Q: What static permittivity has been measured for ZnO (bulk value)?
A: 8.66.

Q: What static permittivity has been measured for Ba0.25Sr0.75Nb2O6 (P4bm, 298 K)?
A: 3400.

Task: give the experimental result for CaTiO3 (ceramic, microwave frequency, approximate).
Answer: static permittivity 170

Q: What static permittivity has been measured for MgWO4 (component 11, at 5 to 500 kHz, 298 K)?
A: 18.

Task: give the experimental result for ZnS.
Answer: static permittivity 7.9

Q: What static permittivity has been measured for SiO2 (quartz, at 1 kHz, along c, 293 K)?
A: 4.5.

Task: give the experimental result for C (diamond, 298 K).
Answer: static permittivity 5.93

Q: What static permittivity has been measured for Sr3CoTa2O9 (ceramic, perovskite, at 7 GHz)?
A: 23.

Q: What static permittivity has been measured for LiNbO3 (R3c, clamped, congruent composition, in the basal plane, 298 K)?
A: 44.9.

Q: What static permittivity has been measured for Y2BaCuO5 (ceramic, at 1 MHz and 10 MHz, sintered density 5.04 g/cm3)?
A: 8.29.

Q: What static permittivity has been measured for BaTiO3 (P4mm, tetragonal, at 1 kHz, along a, 296 K)?
A: 4600.

Task: give the experimental result for LiNbO3 (128° Y-cut, X-propagating SAW substrate).
Answer: static permittivity 35

Q: What static permittivity has been measured for ZrO2 (gate dielectric material)?
A: 25.

Q: What static permittivity has been measured for SiO2 (amorphous, film, CVD film)?
A: 4.

Task: give the experimental result for KNbO3 (orthorhombic perovskite, mm2, along a).
Answer: static permittivity 140

Task: give the experimental result for BaTiO3 (along a).
Answer: static permittivity 2300

Q: What static permittivity has been measured for CaSiO3 (ceramic, wollastonite, at microwave frequency)?
A: 5.

Task: give the experimental result for ZnSe (low frequency).
Answer: static permittivity 9.1

Q: What static permittivity has been measured for K2CO3 (289 K)?
A: 5.6.

Task: give the experimental result for BaTiO3 (tetragonal, dc, along c).
Answer: static permittivity 135

Task: give the experimental result for NaAlSi3O8 (albite, natural mineral, impurities and moisture may affect value).
Answer: static permittivity 6

Q: What static permittivity has been measured for Sr(Al0.5Ta0.5)O3 (cubic, ordered)?
A: 11.78.

Task: give the experimental result for Mg2SiO4 (forsterite, at 1 MHz, along b, 293 K).
Answer: static permittivity 7.71

Task: give the experimental result for LiNbO3 (unclamped, congruent, doped 1 mol% ZrO2, in the basal plane, 298 K).
Answer: static permittivity 84